Reported measurements

- Sr2NiTeO6 (powder, monoclinic double perovskite, nanocrystalline, 77 nm crystallites, 292 K): monoclinic angle β (measured) 125.32 °
- SrFe(CN)5NO(H2O)4: monoclinic angle β (measured) 98.4 °